By experiment, one obtains for UO2 (apparent, approximate value, for Kr, 1073 to 1373 K) an activation energy of diffusion of 48 kcal/mol. Measurements on Ni0.7918Mn0.1824Sn0.0258 (for Mn) yield an activation energy of diffusion of 65.8 kcal/mol.